Values from experiment

- Sr(OH)2 (evaluated value, derived via liquid data, 298.15 K): formation enthalpy (lab-measured) -968.89 kJ/mol
- CuO (298 K): formation enthalpy (lab-measured) -155.9 kJ/mol
- FeS (298 K): formation enthalpy (lab-measured) -95.06 kJ/mol
- NaSe: formation enthalpy (lab-measured) -194.2 kJ/mol
- TaC (face-centred cubic): formation enthalpy (lab-measured) -144.8 kJ/mol
- ScRh (298 K): formation enthalpy (lab-measured) -189 kJ/mol
- Mg2Si2O6 (Pbcn, protoenstatite, 298 K): formation enthalpy (lab-measured) -3086.2 kJ/mol
- Ag2CO3 (298 K): formation enthalpy (lab-measured) -505.6 kJ/mol
- BaSeO4 (298 K): formation enthalpy (lab-measured) -1144 kJ/mol
- CaFeSi2O6 (hedenbergite, 298.15 K): formation enthalpy (lab-measured) -2843.4 kJ/mol
- MnO (298 K): formation enthalpy (lab-measured) -382.5 kJ/mol
- KAs (298 K): formation enthalpy (lab-measured) -102.9 kJ/mol
- Na4P2O7(H2O)10 (monoclinic, 298 K): formation enthalpy (lab-measured) -6125 kJ/mol
- Mn3Si (298 K): formation enthalpy (lab-measured) -137 kJ/mol
- MnSi: formation enthalpy (lab-measured) -60 kJ/mol
- Cu2Se (298 K): formation enthalpy (lab-measured) -59 kJ/mol
- K2O (Fm-3m, antifluorite, 298 K): formation enthalpy (lab-measured) -363.2 kJ/mol
- SiC (α, 298 K): formation enthalpy (lab-measured) -62.8 kJ/mol
- KOH (298 K): formation enthalpy (lab-measured) -424.7 kJ/mol
- XeF6 (solid, 298.15 K): formation enthalpy (lab-measured) -338.2 kJ/mol
- C (Fd-3m, diamond, 298 K): formation enthalpy (lab-measured) 2 kJ/mol
- Fe3C (298 K): formation enthalpy (lab-measured) 25.1 kJ/mol
- CoAs2: formation enthalpy (lab-measured) -92.1 kJ/mol
- Li2SiO3 (orthorhombic): formation enthalpy (lab-measured) -1653 kJ/mol
- Ho2(SeO3)3(H2O)8 (amorphous, precipitated amorphous phase, re-evaluated data, 298.15 K): formation enthalpy (lab-measured) -5174 kJ/mol
- KAlSiO4 (kalsilite, 298.15 K): formation enthalpy (lab-measured) -2131.4 kJ/mol
- Na2PtCl6 (298 K): formation enthalpy (lab-measured) -1126 kJ/mol
- Li2O2 (hexagonal, 298 K): formation enthalpy (lab-measured) -632.62 kJ/mol
- FeCr2O4 (chromite, 298.15 K): formation enthalpy (lab-measured) -1445.5 kJ/mol
- InBr3 (298 K): formation enthalpy (lab-measured) -411.1 kJ/mol
- Nb2N (298.15 K): formation enthalpy (lab-measured) -253.1 kJ/mol
- S (monoclinic, relative to rhombic S, 298 K): formation enthalpy (lab-measured) 0.29 kJ/mol